Reported measurements

Researchers measured Cu (drawn, 293 K) and found that its resistivity is 1.724 μΩ cm. Researchers measured Pd2Si (film, typical polycrystalline film, 100-300 nm thick) and found that its resistivity is 35 μΩ cm. Researchers measured Pt (293 K) and found that its resistivity is 11.111 μΩ cm. Researchers measured Rb (electrical conductivity, 298 K) and found that its resistivity is 12.5 μΩ cm. Researchers measured Dy (α, along a, 298 K) and found that its resistivity is 111 μΩ cm. When Zr87Si13 (amorphous) is measured, the resistivity is 270 μΩ cm. When Cu0.706Zn0.294 (polycrystal, annealed 70-30 brass) is measured, the resistivity is 6.2 μΩ cm. Researchers measured Hf (293 K) and found that its resistivity is 31 μΩ cm. Researchers measured Cu3Pt (ordered, phonon part only, 298 K) and found that its resistivity is 2.7 μΩ cm. When Ce (Fm-3m, fcc) is measured, the resistivity is 81 μΩ cm. When Co (film, thin film, differential resistivity) is measured, the resistivity is 12 μΩ cm. Researchers measured Ag (Fm-3m, fcc, bulk, 99.999% pure or purer, 500 K) and found that its resistivity is 2.875 μΩ cm. Researchers measured Cs (300 K) and found that its resistivity is 21.04 μΩ cm. Researchers measured Cu6O8ScCl (300 K) and found that its resistivity is 15000 μΩ cm. When Ag (electrical conductivity, 273 K) is measured, the resistivity is 1.52 μΩ cm. When Be (annealed, commercial purity, 293 K) is measured, the resistivity is 4 μΩ cm. Researchers measured Rb (conductivity, solid, 83 K) and found that its resistivity is 2.5 μΩ cm. Researchers measured Cu0.418Pd0.582 (30 wt% Cu, 293 K) and found that its resistivity is 46.66 μΩ cm. Researchers measured Zr (273.2 K) and found that its resistivity is 38.8 μΩ cm. When Zn (673 K) is measured, the resistivity is 16.5 μΩ cm. When Co60B28C12 (amorphous, 298 K) is measured, the resistivity is 263 μΩ cm. When U (α, annealed 10 min at 600 C, 298 K) is measured, the resistivity is 25 μΩ cm. Researchers measured Nb2Al (1233 K) and found that its resistivity is 142 μΩ cm. Researchers measured Ba (300 K) and found that its resistivity is 33 μΩ cm.